Measured properties

When Mo2As3 is measured, the unit cell is a = 13.361 Å, b = 3.234 Å, c = 9.639 Å.
When Mg2Pb (Fm-3m, fluorite type) is measured, the unit cell is a = 6.84 Å.